Laboratory data

| formula | density [g/cm³], experimental |
|---|---|
| KNaCuSi4O10 (P-1, litidionite, calculated from X-ray cell) | 2.85 |
| TiO | 5 |
| V2O5 (Pmmn) | 3.357 |
| Ca2Mn2(OH)4B4O7(OH)2 (Pbam, roweite, calculated from unit cell) | 2.93 |